- Al2O3 (hexagonal, 298.15 K): formation enthalpy (lab-measured) -1675 kJ/mol
- KCN (298 K): formation enthalpy (lab-measured) -113.5 kJ/mol
- NiTiO3 (trigonal, 298 K): formation enthalpy (lab-measured) -1202.1 kJ/mol
- Fe2SiO4 (fayalite, 298.15 K): formation enthalpy (lab-measured) -1478.2 kJ/mol
- CuBr2 (298 K): formation enthalpy (lab-measured) -141.84 kJ/mol
- K2PtCl4 (tetragonal): formation enthalpy (lab-measured) -1059 kJ/mol
- CuO (granular form, 298.15 K): formation enthalpy (lab-measured) -161.5 kJ/mol
- CoSO4(H2O)7 (298 K): formation enthalpy (lab-measured) -2979.9 kJ/mol
- ScCl3 (298 K): formation enthalpy (lab-measured) -925 kJ/mol
- NaUO3 (298.15 K): formation enthalpy (lab-measured) -1494.9 kJ/mol
- ErH2: formation enthalpy (lab-measured) -220.1 kJ/mol
- BaI2 (298 K): formation enthalpy (lab-measured) -602.5 kJ/mol
- BeF2 (298 K): formation enthalpy (lab-measured) -1026.8 kJ/mol
- KAl3Si3O10(OH)2 (muscovite, from the elements, adjusted for consistency with phase equilibria, 298 K): formation enthalpy (lab-measured) -5976.7 kJ/mol
- Mg(OH)2 (brucite, 298 K): formation enthalpy (lab-measured) -924.5 kJ/mol
- MgSiO3 (Pbca, enstatite, 298 K): formation enthalpy (lab-measured) -1548.9 kJ/mol
- CaMg(CO3)2 (R-3, dolomite, 298 K): formation enthalpy (lab-measured) -2324.5 kJ/mol
- TcO2 (monoclinic): formation enthalpy (lab-measured) -433 kJ/mol
- Mg2Pb: formation enthalpy (lab-measured) -52.72 kJ/mol
- CaAl2(Al2Si2O10)(OH)2 (margarite, 298.15 K): formation enthalpy (lab-measured) -6217.5 kJ/mol
- Ni3S4 (298 K): formation enthalpy (lab-measured) -301.2 kJ/mol
- BeBr2 (298 K): formation enthalpy (lab-measured) -332 kJ/mol
- Nd2(SeO3)3(H2O)8 (amorphous, octahydrate, water content assumed, 298 K): formation enthalpy (lab-measured) -5141.4 kJ/mol
- Ni5Si2 (298 K): formation enthalpy (lab-measured) -302 kJ/mol
- Tb7O12 (298 K): formation enthalpy (lab-measured) -6540 kJ/mol
- Ca3MgSi2O8 (merwinite, 298 K): formation enthalpy (lab-measured) -4537 kJ/mol
- Na10H2W12O42(H2O)27 (298.15 K): formation enthalpy (lab-measured) -21898 kJ/mol
- GaCl3(NH3)5: formation enthalpy (lab-measured) -1200 kJ/mol
- Ni2B (tetragonal, 298 K): formation enthalpy (lab-measured) -63.8 kJ/mol
- Co0.75Se (γ, recalculated from 700 K with estimated heat capacity, 298.15 K): formation enthalpy (lab-measured) -54.5 kJ/mol
- FeCO3 (R-3c, siderite, 298 K): formation enthalpy (lab-measured) -752 kJ/mol
- Fe0.95O (wüstite, composition approximate, 298 K): formation enthalpy (lab-measured) -266.9 kJ/mol